Laboratory data

TlTm (Pm-3m, CsCl type, 298 K) by measurement -> unit cell a = 3.71 Å
NaNd(SO4)2(H2O) (powder, hexagonal) by measurement -> unit cell a = 6.94 Å
Li0.915Fe1.25V0.835O4 (Fd-3m, spinel) by measurement -> unit cell a = 8.31 Å
Tl0.8LaSrCu1.2O5 by measurement -> unit cell a = 3.77 Å, c = 8.83 Å
Fe3O4 by measurement -> unit cell a = 8.39 Å
Ca(UO2)6(CO3)5(OH)4(H2O)6 (sharpite, orthorhombic) by measurement -> unit cell a = 21.99 Å, b = 15.63 Å
Y0.5Th0.5Ru3B2 (P6/mmm, hexagonal CeCo3B2 type) by measurement -> unit cell a = 5.5 Å, c = 3.05 Å
Fe17Tb2C (R-3m, powder, 300 K) by measurement -> unit cell a = 8.61 Å, c = 12.46 Å
LiBF4(H2O) (Pbnn setting) by measurement -> unit cell a = 5.13 Å, b = 10.25 Å, c = 13.26 Å
Mg2Si (Fm-3m, anti-fluorite) by measurement -> unit cell a = 6.39 Å
Mg7Fe4O13(H2O)10 (muskoxite, hexagonal cell, symmetry uncertain) by measurement -> unit cell a = 3.1 Å
NdP (Fm-3m, NaCl type) by measurement -> unit cell a = 5.83 Å
MgSO4(H2O)7 (epsomite) by measurement -> unit cell a = 11.86 Å, b = 11.99 Å, c = 6.86 Å
NbC0.49 (P63/mmc, γ-Nb2C, hexagonal L3' type) by measurement -> unit cell a = 3.13 Å, c = 4.96 Å
Ag2S (α, 523 K) by measurement -> unit cell a = 4.88 Å
B4.3C by measurement -> unit cell a = 5.61 Å, c = 12.1 Å
Nb3Ge (cubic) by measurement -> unit cell a = 5.17 Å
YBa2Cu3O6.95 (orthorhombic) by measurement -> unit cell a = 3.81 Å, b = 3.88 Å, c = 11.66 Å
PrCo2Ga8 (CeFe2Al8 type) by measurement -> unit cell a = 12.39 Å, b = 14.3 Å, c = 4.05 Å
GaN (P63mc, wurtzite) by measurement -> unit cell a = 3.18 Å, c = 5.17 Å
NaFePO4F (orthorhombic) by measurement -> unit cell a = 5.1 Å
Mn (I-43m, α, high-purity sublimed Mn) by measurement -> unit cell a = 8.89 Å
Na0.2Ca0.8Al1.8Si2.2O8 (plagioclase, triclinic, synthesized 30 C below solidus) by measurement -> unit cell a = 8.18 Å, b = 12.87 Å, c = 7.09 Å
Pa (Fm-3m, ccp, metastable at room temperature, 298 K) by measurement -> unit cell a = 5.02 Å
Fe24AlO6(PO4)17(OH)12(H2O)75 (P63/m, cacoxenite) by measurement -> unit cell a = 27.56 Å, c = 10.55 Å
GdY5Fe23H16 (Fm-3m, powder, Th6Mn23 type) by measurement -> unit cell a = 12.52 Å
MoC (hexagonal) by measurement -> unit cell a = 2.91 Å, c = 2.79 Å
Cs3Mo2O6F3 (P63/mmc, Cs3Fe2F9 type) by measurement -> unit cell a = 6.39 Å, c = 15.1 Å
Hf2SnC (MAX phase) by measurement -> unit cell a = 3.32 Å, c = 14.38 Å
BaFe12O19 (P63/mmc, powder, magnetoplumbite-type hexagonal) by measurement -> unit cell a = 5.89 Å, c = 23.19 Å
Ho5Rh3 (P63/mcm, Mn5Si3 type) by measurement -> unit cell a = 8.1 Å, c = 6.34 Å
KNO3 (niter) by measurement -> unit cell a = 5.41 Å, b = 9.16 Å, c = 6.43 Å